Measured properties

compound & method & heat of fusion [kJ/mol] \\
\hline
OsOF5 (I) & experiment & 6.778 \\
NaAlSi3O8 (albite) & experiment & 59.3 \\
PbF2 & experiment & 14.7 \\
Pb & experiment & 5.11 \\
TiO2 & experiment & 67 \\
Na2S2 & experiment & 7.45 \\
HgI (tetragonal) & experiment & 13.6 \\
BaSO4 & experiment & 40 \\
GaAs & experiment & 105.4 \\
CuO & experiment & 55.65 \\
GaBr3 & experiment & 11.7 \\
U & experiment & 9.2 \\
PH3 (I) & experiment & 1.13 \\
Al (fcc) & experiment & 10.5 \\
Cu (Fm-3m, fcc) & experiment & 13.02 \\
Zn2SiO4 & experiment & 83.68 \\
AgI (β-cubic) & experiment & 9.41 \\
WO3 & experiment & 73.48 \\
Zn & experiment & 6.667 \\
Ta & experiment & 37 \\
Mn3O4 (β) & experiment & 127.7 \\
Cd & experiment & 6.109 \\
B2O3 & experiment & 24.58 \\
Na2SO4 (I) & experiment & 23.85 \\
SbF3 & experiment & 22.8 \\
Li (internal energy change at 1 bar, 7Li-enriched) & experiment & 2.994 \\
Be (hexagonal) & experiment & 7.895 \\
Se (trigonal) & experiment & 6.2 \\
AsH3 & experiment & 1.2 \\
VOCl3 & experiment & 9.581 \\
Ar (solid) & experiment & 1.182 \\
KBO2 & experiment & 31.38 \\